Values from experiment

Task: give the experimental result for Fe2Ti (P63/mmc, C14 (MgZn2 type)).
Answer: unit cell a = 4.78 Å, c = 7.81 Å

Q: What unit cell has been measured for Sr2VO4 (I4/mmm, powder, K2NiF4 type)?
A: a = 3.837 Å, c = 12.576 Å.